Values from experiment

## PbZr0.53Ti0.47O3 (film, perovskite, 0.5 um sol-gel film on Pt, fired at 700 C, fine-grained)
Experimental results
static permittivity: 850

## Pb0.5Bi0.5Ti0.5Sc0.15Fe0.35O3 (ceramic)
Experimental results
static permittivity: 684

## BaTiO3 (hexagonal, approximate, 298 K)
Experimental results
static permittivity: 100

## Ag3AsS3 (proustite, clamped, at 20 MHz, along a, 298 K)
Experimental results
static permittivity: 14.5

## SiC (α, static (DC), 298 K)
Experimental results
static permittivity: 9.7

## Ba4.2Sm0.92Nd8.28Ti18O54 (ceramic, microwave frequency)
Experimental results
static permittivity: 88

## Ba0.5Sr0.5TiO3 (at 1 kHz)
Experimental results
static permittivity: 1908

## Pb0.45Ca0.55(Fe0.5Nb0.5)0.9Zr0.1O3 (ceramic, microwave frequency)
Experimental results
static permittivity: 85

## NiWO4 (eps11, at 5-500 kHz, 298 K)
Experimental results
static permittivity: 17.4

## MgSO4(H2O)7 (orthorhombic, static; brachy axis, along a)
Experimental results
static permittivity: 5.26

## Ba3Zn0.5Co0.5NbTaO9 (ceramic, perovskite, microwave frequency, over 95.5% dense)
Experimental results
static permittivity: 35.09

## Ca3CoNb2O9 (ceramic, microwave frequency)
Experimental results
static permittivity: 29

## BaTiO3 (ceramic, free (unclamped), poled piezoelectric)
Experimental results
static permittivity: 1700

## BaSO4 (barite, principal axis 3)
Experimental results
static permittivity: 7.7

## PbNb2O6 (ceramic, about 96% dense, 298 K)
Experimental results
static permittivity: 430

## SiO (amorphous, film, approximate, evaporated film)
Experimental results
static permittivity: 6